Reported measurements

Nb (at melting point, in vacuum) by measurement -> mean surface energy 2.21 J/m²
Fe (1673 K) by measurement -> mean surface energy 2.1 J/m²
Cu (in vacuum, 1250 K) by measurement -> mean surface energy 1.65 J/m²
Mo (in argon, 2623 K) by measurement -> mean surface energy 1.96 J/m²
Pt (solid at melting point) by measurement -> mean surface energy 2.28 J/m²
Co (at melting point) by measurement -> mean surface energy 1.95 J/m²
Ag (fcc, best value, extrapolated to 0 K, 0 K) by measurement -> mean surface energy 1.34 J/m²
MgO (powder, internal surface energy, not surface free energy, 298 K) by measurement -> mean surface energy 1.04 J/m²
Co by measurement -> mean surface energy 2.1 J/m²
Cu (in equilibrium with own vapor, 1320 K) by measurement -> mean surface energy 1.67 J/m²
Au (1210 to 1270 K) by measurement -> mean surface energy 1.41 J/m²
W (in vacuum, 2300 K) by measurement -> mean surface energy 2.8 J/m²